{"formula": "Fe4SiO5(OH)4 (cronstedtite)", "source": "experimental", "Néel temperature [K]": 12}
{"formula": "ErFeO3 (perovskite, rare-earth sublattice ordering, not Fe)", "source": "experimental", "Néel temperature [K]": 3.9}
{"formula": "MnSb2O6 (metastable phase)", "source": "experimental", "Néel temperature [K]": 8}
{"formula": "CeFeO3 (Pnma)", "source": "experimental", "Néel temperature [K]": 719}
{"formula": "Yb2Cu2O5 (Pna21, Ho2Cu2O5 type)", "source": "experimental", "Néel temperature [K]": 15}
{"formula": "FeF2 (P42/mnm, rutile)", "source": "experimental", "Néel temperature [K]": 78.4}
{"formula": "LuMnO3 (perovskite)", "source": "experimental", "Néel temperature [K]": 40}
{"formula": "RuSr2GdCu2O8 (Ru sublattice, canted antiferromagnet with weak ferromagnetism)", "source": "experimental", "Néel temperature [K]": 135}
{"formula": "Dy (paramagnetic to helimagnetic transition)", "source": "experimental", "Néel temperature [K]": 180}
{"formula": "TmMnO3", "source": "experimental", "Néel temperature [K]": 86}
{"formula": "CrSBr (Pmmn, FeOCl type)", "source": "experimental", "Néel temperature [K]": 132}
{"formula": "MnTe2 (Pa-3, pyrite)", "source": "experimental", "Néel temperature [K]": 80}
{"formula": "MnCO3 (R-3c, trigonal)", "source": "experimental", "Néel temperature [K]": 32.5}
{"formula": "FeOOH (γ)", "source": "experimental", "Néel temperature [K]": 75}
{"formula": "Gd1.01S0.95", "source": "experimental", "Néel temperature [K]": 48}
{"formula": "CuSO4 (Pnma)", "source": "experimental", "Néel temperature [K]": 35}
{"formula": "La0.5Ca0.5MnO3 (approximate; CE-type order)", "source": "experimental", "Néel temperature [K]": 160}
{"formula": "Ba2CoGe2O7 (weak in-plane ferromagnetic component)", "source": "experimental", "Néel temperature [K]": 6.7}
{"formula": "DyFeO3 (Pnma, ordering of Dy sublattice)", "source": "experimental", "Néel temperature [K]": 3.7}
{"formula": "Fe (Fm-3m, film, fcc, epitaxial on Cu(100))", "source": "experimental", "Néel temperature [K]": 65}
{"formula": "Cr2O3", "source": "experimental", "Néel temperature [K]": 306}
{"formula": "Sr2ZnReO6 (double perovskite, mixed I4/m and P21/n)", "source": "experimental", "Néel temperature [K]": 20}
{"formula": "K2CoF4 (I4/mmm, K2NiF4 type)", "source": "experimental", "Néel temperature [K]": 107}
{"formula": "PuGa3 (P63/mmc, hexagonal (DO19))", "source": "experimental", "Néel temperature [K]": 24}
{"formula": "Eu3O4 (orthorhombic, metamagnetic)", "source": "experimental", "Néel temperature [K]": 5}
{"formula": "GdBa2Cu3O7 (rare-earth sublattice ordering, for Gd)", "source": "experimental", "Néel temperature [K]": 2.6}